Values from experiment

- In (4d3/2, for In): core-level binding energy (measured) 17.7 eV
- Mo (Mo 3d5/2, for Mo): core-level binding energy (measured) 227.9 eV
- Ti (2p1/2, for Ti): core-level binding energy (measured) 460.3 eV
- NiAl2O4 (spinel, 1s, C 1s reference at 284.6 eV, for O): core-level binding energy (measured) 531.3 eV
- GeO2 (O 1s, for O): core-level binding energy (measured) 531.3 eV
- Po (4p3/2, for Po): core-level binding energy (measured) 705 eV
- Cu2S (chalcocite, 2p3/2, C 1s reference at 285.0 eV, for S): core-level binding energy (measured) 161.7 eV
- BiOCl (powder, tetragonal, 4f7/2, for Bi): core-level binding energy (measured) 159 eV
- CuSe (3d5/2, for Se): core-level binding energy (measured) 54.5 eV
- Tb (3d3/2, for Tb): core-level binding energy (measured) 1275 eV
- GeO2 (2p1/2, for Ge): core-level binding energy (measured) 1252 eV
- Cr (L3, for Cr): core-level binding energy (measured) 575 eV
- Pb0.85Sn0.15Ti0.95Mn0.05O3 (ceramic, perovskite, 3d3/2, nominal composition, for Sn): core-level binding energy (measured) 494.7 eV
- Ce (3d5/2, for Ce): core-level binding energy (measured) 883.8 eV
- AlN (film, N 1s, after sputter etching towards NiFe interface, for N): core-level binding energy (measured) 397.4 eV
- Ti (3p1/2, relative to Fermi level, for Ti): core-level binding energy (measured) 32.6 eV